Reported measurements

As measured, CuCl (F-43m, γ, cubic ZnS type, for Cu) is found to have a Frenkel pair formation energy of 1.11 eV.

As measured, Li2O (Fm-3m, antifluorite, for Li) is found to have a Frenkel pair formation energy of 2.78 eV.